Table 8. Band gap of some solids
Material	E_g (eV)
HfZr2	0
BaZrO3	5.3